Laboratory data

| formula | density [g/cm³], measured |
|---|---|
| MnSiO3 (rhodonite, natural mineral, may contain Ca) | 3.62 |
| CsTaGeS5 (triclinic, calculated from X-ray cell) | 4.363 |
| MnAs | 6.18 |
| CuMnO2 (C2/m, crednerite, calculated from X-ray cell) | 5.46 |
| Nb3B4 (orthorhombic, theoretical density from lattice) | 7.28 |
| SbNbO4 (stibiocolumbite) | 5.68 |
| Al35.9O56.7Cr7.4 (amorphous, film, as-deposited by electron-beam evaporation) | 3 |
| Ge5.25Sn1.75Sb2Te10 (cubic, quenched metastable high-temperature phase) | 6.303 |